By experiment, one obtains for PbGa6Te10 (rhombohedral, calculated from measured lattice parameters) a density of 5.898 g/cm³.
Measurements on BN (P63mc, wurtzite, theoretical density from lattice) yield a density of 3.49 g/cm³.
By experiment, one obtains for NiCl2(H2O)2 a density of 2.585 g/cm³.
By experiment, one obtains for SiO2 (quartz) a density of 2.6507 g/cm³.
By experiment, one obtains for TlCdF3 (Pm-3m, perovskite (cubic), 298 K) a density of 7.309 g/cm³.
By experiment, one obtains for BaSm2S4 (Pnma, CaFe2O4 type, low-temperature modification) a density of 4.98 g/cm³.
Measurements on Cu3TbS3 (P-3, trigonal) yield a density of 5.86 g/cm³.
Measurements on Cu0.6NbO2.6F0.4 (Pnma, orthorhombic, observed density) yield a density of 4.5 g/cm³.